Values from experiment

[measured] Fe3C: Vickers hardness = 840 kgf/mm²
[measured] Al5Nb14Ti35V5Zr41 (bcc): Vickers hardness = 282 kgf/mm²
[measured] Lu: Vickers hardness = 44 kgf/mm²
[measured] Au (film, electrodeposited from hot cyanide electrolyte): Vickers hardness = 65 kgf/mm²